Values from experiment

composition	refractive index (measured)
Li2SiO3 (at 589 nm, orthorhombic, least principal value)	1.584
Na3Mn(PO4)(CO3) (at 589 nm, sidorenkite, middle principal value)	1.563
MgO (film, at 550 nm, substrate at 323 K)	1.7
TlClSe (at 589 nm)	2.3
(PbMg0.3333Nb0.6667O3)0.67(PbTiO3)0.33 (at 633 nm, poled along <111>, along c, 298 K)	2.602
KBr (at 300 nm, cubic, 298 K)	1.6482
RbI (at 300 nm, cubic)	1.808
CdSe (at 545077 nm, in the basal plane)	3.1059
NaBePO4 (at 589 nm, beryllonite)	1.56
KPu(SO4)2(H2O)2 (at 589 nm, middle principal value)	1.573
Ca3Mn4(OH)6(H2O)3(PO4)4 (C2/c, at 589 nm, robertsite, middle principal value)	1.82
MnSiO3 (at 589 nm, rhodonite, natural iron-poor mineral, greatest principal value)	1.737
RbTiOAsO4 (Pna21, at 1064 nm, orthorhombic, middle principal value)	1.811
PbCrO4 (at 650 nm, greatest principal value)	2.49
Na4BeAlSi4O12Cl (at 589 nm, beryllosodalite, tetragonal, along c)	1.502
SnO2 (P42/mnm, at 589 nm, cassiterite, mean of principal indices)	2.045
GeO2 (quartz)	1.735
Ca2SiO4 (γ, clinker mineral, greatest principal value)	1.655
Si (at 632.8 nm)	3.861
Ca(UO2)2V12O32(H2O)16 (at 589 nm, rauvite, mean index of biaxial mineral)	1.88
LiNbO3 (average index)	2.31
ZnFe2(AsO4)2(OH)2(H2O)4 (P21/c, at 589 nm, ojuelaite, greatest principal value)	1.798
LiMn0.9Fe0.1PO4 (at 589 nm, lithiophilite, middle principal value)	1.673
KIO2F2 (at 1060 nm, along c, 298 K)	1.554
Ba6Ca6Mg(CO3)13 (R-3, at 589 nm, benstonite, in the basal plane)	1.69
Ge (at 620 nm)	5.59
Al2Si4O10(OH)2 (at 589 nm, pyrophyllite, average of mineral's range, middle principal value)	1.587
SnO2 (P42/mnm, at 589 nm, cassiterite)	2
AgCl (infrared window material)	1.95
CaZn2(PO4)2(H2O)2 (at 589 nm, scholzite, least principal value)	1.581
TiO2 (at 589 nm, rutile, synthetic, least principal value)	2.61
YVO4 (I41/amd, at 1064 nm, zircon, Nd-doped laser crystal, along c)	2.168